{"formula": "CdTe (F-43m, zincblende, r41)", "source": "measured", "Pockels coefficient [pm/V]": 6.8}
{"formula": "NH4H2PO4 (r63, clamped, magnitude only)", "source": "measured", "Pockels coefficient [pm/V]": 4.1}
{"formula": "NH4H2PO4 (at 546 nm, tetragonal (-42m), r63)", "source": "measured", "Pockels coefficient [pm/V]": 8.56}
{"formula": "NH4H2PO4 (at 633 nm, r41, low frequency (audio or lower))", "source": "measured", "Pockels coefficient [pm/V]": 23.41}
{"formula": "LiNbO3 (at 633 nm, r22, unclamped, absolute value, congruent, undoped, 298 K)", "source": "measured", "Pockels coefficient [pm/V]": 6.6}
{"formula": "GaAs (at 1150 nm, r41, 298 K)", "source": "measured", "Pockels coefficient [pm/V]": 1.43}
{"formula": "Bi12TiO20 (at 600 nm, r41)", "source": "measured", "Pockels coefficient [pm/V]": 5.2}
{"formula": "LiNbO3 (at 633 nm, r222 (r22), unclamped, absolute value, congruent, 298 K)", "source": "measured", "Pockels coefficient [pm/V]": 6.4}
{"formula": "LiNbO3 (at 633 nm, r51, unclamped)", "source": "measured", "Pockels coefficient [pm/V]": 32}
{"formula": "LiNbO3 (at 3390 nm, trigonal 3m, r22, clamped)", "source": "measured", "Pockels coefficient [pm/V]": 3.1}
{"formula": "NH4H2PO4 (ADP, r41)", "source": "measured", "Pockels coefficient [pm/V]": 23}
{"formula": "RbTiOPO4 (KTP type, r33, unclamped)", "source": "measured", "Pockels coefficient [pm/V]": 33}